Experimental results

Ga (C2/c, β, at the melting point, 256.85 K) by measurement -> density 6.22 g/cm³
TiB2 (theoretical (full) density) by measurement -> density 4.52 g/cm³
Ti (99% Ti, 298 K) by measurement -> density 4.5 g/cm³
Mg2Sn (cubic, 298 K) by measurement -> density 3.6 g/cm³
Na2Pd(OH)6 (P-31m, X-ray density) by measurement -> density 3.07 g/cm³
CdSe (F-43m, zincblende, 300 K) by measurement -> density 5.7 g/cm³
Ti (298 K) by measurement -> density 4.5 g/cm³
Fe7S8 (pyrrhotite) by measurement -> density 4.62 g/cm³
In2O3 (Ia-3, D5_3) by measurement -> density 7.179 g/cm³
KCrO3Cl (monoclinic, 312 K) by measurement -> density 2.497 g/cm³
NaCaMnZrSi2O8F (lavenite, specific gravity of mineral) by measurement -> density 3.53 g/cm³
AlAs (F-43m, zincblende, 300 K) by measurement -> density 3.73 g/cm³
MgO (Fm-3m, NaCl type, theoretical (fully dense) density) by measurement -> density 3.58 g/cm³
NpH3 (trigonal) by measurement -> density 9.64 g/cm³
EuAgAs (P63/mmc, Ni2In type, X-ray density) by measurement -> density 7.76 g/cm³
Gd(NO3)3(H2O)6 by measurement -> density 2.322 g/cm³